Experimental results

Task: give the experimental result for Ge (p-type, along [111], 298 K).
Answer: Young's modulus 155 GPa

Task: give the experimental result for MoS2 (multilayer flake, effective modulus, in the basal plane).
Answer: Young's modulus 330 GPa

Q: What Young's modulus has been measured for Sn (polycrystal, 99.98 wt% Sn, chill-cast)?
A: 50 GPa.

Task: give the experimental result for Ti (polycrystal, alpha, commercially pure).
Answer: Young's modulus 103 GPa

Q: What Young's modulus has been measured for C (monolayer, graphene, free-standing, defect-free single layer, in the basal plane)?
A: 1000 GPa.

Task: give the experimental result for KBr (Fm-3m, polycrystal, NaCl structure, Voigt-Reuss-Hill average of single-crystal constants, 298 K).
Answer: Young's modulus 20 GPa

Q: What Young's modulus has been measured for Sn (293 K)?
A: 50 GPa.

Q: What Young's modulus has been measured for Zn (P63/mmc, hcp)?
A: 97 GPa.

Task: give the experimental result for Ni3Sn4.
Answer: Young's modulus 125 GPa

Q: What Young's modulus has been measured for Ru?
A: 417 GPa.

Q: What Young's modulus has been measured for Si (film, LPCVD polycrystalline film, 470 nm thick)?
A: 151 GPa.

Q: What Young's modulus has been measured for BeO?
A: 394 GPa.

Task: give the experimental result for Mg87.5Ca5Ni7.5 (amorphous).
Answer: Young's modulus 47 GPa

Q: What Young's modulus has been measured for Nb4AlC3 (polycrystal, highly textured, slip-cast in magnetic field, spark plasma sintered, in the basal plane)?
A: 365 GPa.

Task: give the experimental result for MoSi2 (ceramic, 1783 K).
Answer: Young's modulus 83 GPa

Task: give the experimental result for Ge (Fd-3m, (111) face, diamond structure).
Answer: Young's modulus 138 GPa

Q: What Young's modulus has been measured for ZnS (α)?
A: 87 GPa.

Task: give the experimental result for Al2O3 (R-3c, sapphire, c-axis orientation of 60 degrees).
Answer: Young's modulus 345 GPa

Task: give the experimental result for Cu0.951Zn0.049 (5 wt% Zn).
Answer: Young's modulus 125 GPa

Task: give the experimental result for MoSi2 (ceramic, approximately 5% porosity).
Answer: Young's modulus 405 GPa

Q: What Young's modulus has been measured for Si3N4 (β, along c)?
A: 540 GPa.

Q: What Young's modulus has been measured for Al (polycrystal, annealed, commercial purity)?
A: 69 GPa.

Task: give the experimental result for Fe (along [111]).
Answer: Young's modulus 283 GPa

Task: give the experimental result for SiC (ceramic, hot-pressed, > 99% SiC).
Answer: Young's modulus 420 GPa

Q: What Young's modulus has been measured for Fe (along [110])?
A: 219 GPa.

Q: What Young's modulus has been measured for Mo (single crystal or bulk)?
A: 343 GPa.

Q: What Young's modulus has been measured for C (amorphous, film, tetrahedral amorphous carbon, approximate, filtered cathodic vacuum arc film, over 80% sp3)?
A: 500 GPa.

Q: What Young's modulus has been measured for Sb?
A: 79 GPa.

Q: What Young's modulus has been measured for Cu (film, electrodeposited, nanocrystalline (54-76 nm grains), indented in plan view, on ferritic steel)?
A: 140 GPa.

Q: What Young's modulus has been measured for Al2O3 (hexagonal)?
A: 414 GPa.

Task: give the experimental result for Ta2O5 (film, thin coating, possibly lowered by substrate influence).
Answer: Young's modulus 108 GPa

Q: What Young's modulus has been measured for Mg80Y5Ni15 (amorphous, melt-spun ribbon)?
A: 46 GPa.